Researchers measured CaF2 (diffraction) and found that its Debye temperature is 438 K.
When Mg2Si (300 K) is measured, the Debye temperature is 450 K.
When Ba8Al8Ge38 (clathrate, resistivity) is measured, the Debye temperature is 330 K.
When W (elastic, 298 K) is measured, the Debye temperature is 383 K.
When K (at T about half the Debye temperature, calorimetric) is measured, the Debye temperature is 99 K.
When As (low-temperature limit, near 0 K, calorimetric) is measured, the Debye temperature is 282 K.
When Zr (P63/mmc, hcp, calorimetric) is measured, the Debye temperature is 290 K.
When Cu (low-temperature limit, calorimetric) is measured, the Debye temperature is 347 K.
Researchers measured CuBr (cubic) and found that its Debye temperature is 163 K.
When Cr3Ir (Pm-3n, A15) is measured, the Debye temperature is 449 K.
Researchers measured Tb (calorimetric) and found that its Debye temperature is 176 K.
Researchers measured KBr (Fm-3m, NaCl type, approximate, temperature dependent) and found that its Debye temperature is 150 K.